Measured properties

compound, source, unit cell
"Ni(OH)1.32Cl0.68 (P-3m1, C6 type)", experimental, "a = 3.19 Å, c = 5.55 Å"
CuPbAsS3 (seligmannite), experimental, b = 8.747 Å
BN (rhombohedral (layered)), experimental, "a = 2.504 Å, c = 10.01 Å"
"Ni3Sn (P63/mmc, LT, Mg3Cd type)", experimental, a = 5.3 Å